Reported measurements

compound	defect level above the valence band (measured) [meV]
Al0.3Ga0.7As (film, acceptor, approximate, for Zn)	30
Si (for Cu)	240
SiC (P63mc, 6H, deep acceptor, tentative assignment, thermal emission activation energy, for boron-silicon antisite complex)	670
Ge (for Al)	10.8
SiC (6H, shallow acceptor, for B)	300
GaN (acceptor, Ca-implanted, annealed at 1100 C, for Ca)	169
SiC (P63mc, 6H, acceptor, k2 site, for B)	420
GaP (acceptor, for Zn)	70.6
GaAs (acceptor, 1S ground state, for Ge)	40.4
ZnTe (acceptor, anion site, for As)	73
Ge (acceptor, ionization of neutral Be; D-peak energy plus calculated 2.53 meV, for Be, 4.2 K)	24.3
SiC (4H, acceptor, shallowest level, for Al)	200
C (diamond, acceptor, for B)	373
Si (double acceptor, -/2- transition, thermal activation energy of hole emission with T^0 prefactor, field (1.2-4.6)x10^4 V/cm, for Zn)	617
Si (acceptor, substitutional, for B)	46
In0.09Ga0.91N (acceptor, activation energy, p-type doping in 10^17 cm-3 range, for Mg)	204
InAs (acceptor, As site, for Si)	20
ZnSe (acceptor, Se site, approximate, for As)	105
ZnSe (shallow acceptor, for N)	110
Si (acceptor, optical ionisation energy, for Tl)	246
CuGaSe2 (acceptor, Se-annealed crystal, for Se interstitial)	95
SiC (P63mc, 6H, shallow acceptor, for Al)	239
CdTe (substitutional acceptor, for Na)	58.8
Ge (acceptor, neutral, substitutional, for Tl)	13.1